Experiment gives Ni (fcc, for H) an activation energy of diffusion of 36 kJ/mol.
Experiments find that CaO (for Ca, 1273 to 1673 K) has an activation energy of diffusion of 144.9 kJ/mol.
Experiment gives Fe (γ (fcc), for C) an activation energy of diffusion of 147 kJ/mol.
Experiment gives Li (polycrystal, for Sn, 380 to 447 K) an activation energy of diffusion of 66.32 kJ/mol.
Experiment gives Cr0.51Fe0.49 (polycrystal, for Fe, 1313 to 1673 K) an activation energy of diffusion of 312.3 kJ/mol.
Experiment gives W (Im-3m, bcc, for N) an activation energy of diffusion of 119 kJ/mol.
Experiment gives Fe (bcc, for C) an activation energy of diffusion of 87.6 kJ/mol.
Experiment gives SiO2 (amorphous, vitreous silica, for H2, 573 to 1273 K) an activation energy of diffusion of 43.5 kJ/mol.
Experiments find that Ti (α, chemical diffusion, for Mo, 873 to 1073 K) has an activation energy of diffusion of 119 kJ/mol.
Experiment gives Mo (polycrystal, for Ta, 2098 to 2449 K) an activation energy of diffusion of 473.1 kJ/mol.
Experiment gives UO2 (for O, 723 to 873 K) an activation energy of diffusion of 124.35 kJ/mol.
Experiments find that Co (for Co, 944 to 1743 K) has an activation energy of diffusion of 304 kJ/mol.
Experiment gives Co56Cr18Ni26 (polycrystal, for Co, 1373 to 1623 K) an activation energy of diffusion of 268.8 kJ/mol.
Experiments find that Fe0.8514Ni0.1486 (polycrystal, for Cr, 1298 to 1548 K) has an activation energy of diffusion of 280.5 kJ/mol.
Experiments find that Fe (polycrystal, for Pt, 1053 to 1693 K) has an activation energy of diffusion of 296 kJ/mol.
Experiment gives Al (polycrystal, for Sn, 673 to 873 K) an activation energy of diffusion of 119.3 kJ/mol.
Experiment gives Fe (Fm-3m, fcc, for H) an activation energy of diffusion of 41.8 kJ/mol.
Experiments find that MgO (low-temperature extrinsic regime, dislocation-sensitive, chemically polished, for O) has an activation energy of diffusion of 213 kJ/mol.
Experiments find that CoO (for O, 1448 to 1833 K) has an activation energy of diffusion of 397.1 kJ/mol.
Experiment gives La (polycrystal, β, for C, 723 to 1128 K) an activation energy of diffusion of 83.7 kJ/mol.
Experiment gives Pb0.129Tl0.871 (polycrystal, for Tl, 479 to 596 K) an activation energy of diffusion of 106.9 kJ/mol.
Experiments find that Nb (polycrystal, for W, 2073 to 2473 K) has an activation energy of diffusion of 383.9 kJ/mol.
Experiments find that CePO4 (monazite, for Pb) has an activation energy of diffusion of 592 kJ/mol.
Experiments find that Fe (γ, for N, 1223 to 1623 K) has an activation energy of diffusion of 168.6 kJ/mol.